Laboratory data

Q: What melting point has been measured for Cr (bcc)?
A: 2176 K.

Q: What melting point has been measured for CaKP3O9?
A: 1123 K.

Q: What melting point has been measured for CeTe?
A: 2090 K.

Q: What melting point has been measured for Li(NH3)4 (extrapolated to zero pressure)?
A: 88.5 K.

Task: give the experimental result for Si3O2Cl8.
Answer: melting point 203 K

Q: What melting point has been measured for PbBr2?
A: 646.15 K.

Task: give the experimental result for Si(CNS)4.
Answer: melting point 417 K

Task: give the experimental result for P (white).
Answer: melting point 317.15 K